Values from experiment

composition	formation enthalpy (experimental) [kcal/mol]
FeSi2.33 (α-lebeauite, 298 K)	-14